Values from experiment

(NH4)V(P2O7) | measured | monoclinic angle β 106 °
Ba2Cs(PO3)5 | measured | monoclinic angle β 125.31 °
Ag0.33V2O5 (β) | measured | monoclinic angle β 109.7 °
OsO4 (I12/a1 setting, transformed from C2/c) | measured | monoclinic angle β 117.9 °